For Y4Si3S12, the band gap is 2.5 eV.

SbSBr has a 2.22 eV band gap.